Experimental results

[experimental] As (at the melting point): heat of fusion = 24.44 kJ/mol
[experimental] Tl (β): heat of fusion = 4.268 kJ/mol